## Ga2Te3 (β, wurtzite)
Lab-measured results
melting point: 790 °C

## Cs6Sn2Se4(PSe5)2 (triclinic, congruent)
Lab-measured results
melting point: 456 °C

## POF3
Lab-measured results
melting point: -40 °C

## Cs2O3 (I-43d, cubic Th3P4 type)
Lab-measured results
melting point: 400 °C